composition, source, monoclinic angle β [°]
Na2S2O3(H2O)5, lab-measured, 103.8
"RbAl0.68Fe0.32BP2O8(OH) (monoclinic, 100 K)", lab-measured, 102.61
"ThSiO4 (β, monazite type (huttonite), synthetic, from α-ThSiO4 at 1400 C)", lab-measured, 104.78
"(La0.18Sm0.20Dy0.18Er0.18Y0.26)2O3 (powder, B-type (monoclinic, Sm2O3 type), splat quenched from melt, 298 K)", lab-measured, 100.61
Co3K2(P2O7)2(H2O)2, lab-measured, 99.31
Sc(NO3)3(H2O)3 (monoclinic), lab-measured, 106.1
Bi5Cu4S10, lab-measured, 108
S4N4(AlCl4)2, lab-measured, 122.24
Li3Zn2SbO6 (powder), lab-measured, 110.49
"MnCrF5 (monoclinic, 298 K)", lab-measured, 115.46
(UO2)(SeO4) (α), lab-measured, 103.8
Pb9Sb8S21 (semseyite), lab-measured, 106.05
KFe7(PO4)5(OH)7(H2O)8 (meurigite), lab-measured, 109.27
Ca5(AsO3OH)2(AsO4)2(H2O)4 (sainfeldite), lab-measured, 97
"In2SnS4 (monoclinic, a = 2861 pm cell)", lab-measured, 109
Ag3SbS3 (pyrostilpnite), lab-measured, 117.15
(H3O)2Mg(UO2)2(SiO4)2(H2O)4 (sklodowskite), lab-measured, 105.9
(NH4)2Na2Hg(P3O9)2, lab-measured, 92.58
MoOCl3 (monoclinic), lab-measured, 93.79
Y2SiO5 (monoclinic C2/c), lab-measured, 102.65
NaCrP2O7 (NaFeP2O7 (II) type), lab-measured, 111.72
Na(UO2)(SeO3)(HSeO3)(H2O)4 (P21/n setting), lab-measured, 105.05
Al2O3 (monoclinic), lab-measured, 103.83
TlPb2Cl5 (hephaistosite), lab-measured, 90.05